Values from experiment

composition, source, diffusion prefactor D0 [cm²/s]
"Nb0.1Ta0.9 (chemical interdiffusion, for Nb, 2273 to 2653 K)", experimental, 0.124
InAs (for S), experimental, 7
"Pd (dilute hydrogen isotope in solid Pd, for H, 195 to 773 K)", experimental, 0.00525
"Zr (β, low-energy term of two-exponential fit, for Nb, 1155 to 2031 K)", experimental, 2.7e-05